- Fe (isotropic average): transverse speed of sound (measured) 3.2 km/s
- PbS (galena, mean value for mineral): transverse speed of sound (measured) 2.1 km/s
- NaBr (along [100], 293 K): transverse speed of sound (measured) 1.7 km/s
- Mg1.86Fe0.14SiO4 (olivine, natural crystal, Fo93): transverse speed of sound (measured) 4.9 km/s